Laboratory data

By experiment, one obtains for C (Fd-3m, film, diamond, CVD diamond) a static permittivity of 5.5. By experiment, one obtains for ZnO (approximate) a static permittivity of 10. Measurements on KH2AsO4 (paraelectric, point group -42m, unclamped (constant stress), along c) yield a static permittivity of 21. By experiment, one obtains for Ba2NaNb5O15 (constant stress, along a) a static permittivity of 235. Measurements on Ca4.88Co0.12Ta2TiO12 (ceramic, complex perovskite, at microwave frequency (about 4 GHz)) yield a static permittivity of 36. By experiment, one obtains for Co0.25Ni0.75O (at 100 MHz, strong dispersion below, 300 K) a static permittivity of 15.1. By experiment, one obtains for Bi6Zn2Nb4O21 (C2/c, β, monoclinic zirconolite, at 3 GHz, approximate) a static permittivity of 73. Measurements on Ba(Mg0.3333Ta0.5667W0.05Ti0.05)O3 (ceramic, microwave dielectric ceramic) yield a static permittivity of 20. Measurements on CaTa2O6 (ceramic, microwave dielectric ceramic) yield a static permittivity of 21.2. Measurements on KH2PO4 (KDP, clamped, along c) yield a static permittivity of 21. Measurements on Mg2SiO4 (ceramic, forsterite, microwave frequency) yield a static permittivity of 6.8. Measurements on La0.9333Mg0.4Ti0.6O3 (ceramic, microwave frequency) yield a static permittivity of 31. By experiment, one obtains for Si (high-resistivity float-zone) a static permittivity of 11.67. Measurements on Sr3NiTa2O9 (ceramic, perovskite, microwave, 7 GHz) yield a static permittivity of 23. Measurements on NdGaO3 (orthorhombic, at 1 MHz) yield a static permittivity of 22. Measurements on KH2PO4 (small AC field, along b, 298 K) yield a static permittivity of 42.